formula & method & piezoelectric coefficient d12 [pC/N] \\
\hline
SiO2 (quartz, X-cut, length longitudinal) & experiment & 2.2 \\
NaH3(SeO3)2 (x perpendicular to b' and c', y = b', 193 K) & experiment & 34 \\